{"formula": "Co (P63/mmc, hcp (A3), along c)", "source": "measured", "linear thermal expansion coefficient [10⁻⁶/K]": 14}
{"formula": "Fe (Fm-3m, γ, within the high-temperature stability field of gamma-iron)", "source": "measured", "linear thermal expansion coefficient [10⁻⁶/K]": 23}
{"formula": "CsNO3 (trigonal, below transition to cubic, along a)", "source": "measured", "linear thermal expansion coefficient [10⁻⁶/K]": 68.8}
{"formula": "Al (99.996% purity, 293 to 373 K)", "source": "measured", "linear thermal expansion coefficient [10⁻⁶/K]": 24.58}
{"formula": "U (along a, 298 to 573 K)", "source": "measured", "linear thermal expansion coefficient [10⁻⁶/K]": 23}
{"formula": "GaAs (F-43m, 300 K)", "source": "measured", "linear thermal expansion coefficient [10⁻⁶/K]": 5.73}
{"formula": "Al2O3 (ceramic, cutting tool ceramic)", "source": "measured", "linear thermal expansion coefficient [10⁻⁶/K]": 8.2}
{"formula": "CsF (Fm-3m, NaCl structure, 250 K)", "source": "measured", "linear thermal expansion coefficient [10⁻⁶/K]": 33.6}
{"formula": "ZrSiO4 (zircon, along c)", "source": "measured", "linear thermal expansion coefficient [10⁻⁶/K]": 5.4}
{"formula": "Al (polycrystal, interconnect wire)", "source": "measured", "linear thermal expansion coefficient [10⁻⁶/K]": 24}
{"formula": "Ti (10 K)", "source": "measured", "linear thermal expansion coefficient [10⁻⁶/K]": 0.025}
{"formula": "CdS (P63mc, wurtzite, along c, 293 K)", "source": "measured", "linear thermal expansion coefficient [10⁻⁶/K]": 2.6}